Measured properties

By experiment, one obtains for K2CrO4 (Pnma, at 589 nm, tarapacaite, greatest principal value) a refractive index of 1.731. By experiment, one obtains for K2Si4O9(H2O) (orthorhombic, anisotropic crystal) a refractive index of 1.53. By experiment, one obtains for MgSiF6(H2O)6 (at 589 nm, trigonal) a refractive index of 1.3439. By experiment, one obtains for SiO2 (quartz, mean visible light, rounded) a refractive index of 1.54. By experiment, one obtains for Ca2SiO4 (β, clinker mineral, middle principal value) a refractive index of 1.715. Measurements on GaP (at indirect band gap photon energy) yield a refractive index of 3.5. By experiment, one obtains for Nd0.05Gd0.95Al3(BO3)4 (at 632.8 nm, in the basal plane) a refractive index of 1.7733. By experiment, one obtains for CdSe (P63mc, at 3390 nm, wurtzite, along c) a refractive index of 2.471.